Table 3. Band-gap energy of some solids
Material	Eg (eV)
CeIn3	0
CeNi5	0